Experimental results

Q: What magnetic order has been measured for Cr2BeO4 (Pnma, chrysoberyl, cycloidal spiral)?
A: antiferromagnetic.

Task: give the experimental result for HoMn2 (Fd-3m, C15).
Answer: magnetic order ferrimagnetic

Task: give the experimental result for Cu(NH3)4SO4(H2O) (3-d order below 0.37 K).
Answer: magnetic order antiferromagnetic

Task: give the experimental result for Ni3B7O13I.
Answer: magnetic order antiferromagnetic

Q: What magnetic order has been measured for Mn2.9Ga (tetragonal)?
A: ferrimagnetic.

Task: give the experimental result for Bi5Ti3FeO15.
Answer: magnetic order antiferromagnetic

Q: What magnetic order has been measured for Cu2OCl2 (Fddd, melanothallite)?
A: antiferromagnetic.

Q: What magnetic order has been measured for CeAuGe?
A: ferromagnetic.

Q: What magnetic order has been measured for TbCrO3?
A: antiferromagnetic.

Q: What magnetic order has been measured for YbNi4P2 (P42/mnm, polycrystal, ZrFe4Si2 type)?
A: ferromagnetic.

Task: give the experimental result for FeF3 (rhombohedral α, canted, weak ferromagnetism).
Answer: magnetic order antiferromagnetic

Q: What magnetic order has been measured for Ba0.66CuO2 (long-range 3D order below 10 K)?
A: antiferromagnetic.